Values from experiment

compound	cohesive energy (lab-measured) [kJ/mol]
B (standard enthalpy of atomisation, 298 K)	590
B (enthalpy of atomization at 25 C, 298 K)	562
Ru (hcp, standard enthalpy of atomisation, 298 K)	651
In (standard enthalpy of atomization at 298 K, 298 K)	243
Rb (enthalpy of sublimation at 25 C, 298 K)	88
TiC	1370
Ge (bulk heat of sublimation)	372
Au (sublimation enthalpy at 298 K, 298 K)	368
Fe (sublimation enthalpy, standard state)	416
CdO	618
Pt (enthalpy of atomisation at 298.15 K, 298.15 K)	565
La (enthalpy of atomisation)	413
Ca (fcc)	178
Ge (enthalpy of atomization at 298 K, 298 K)	377
Cr (enthalpy of atomization at constant pressure, rounded to 2 significant figures)	400
La (sublimation enthalpy at 298 K, 298 K)	423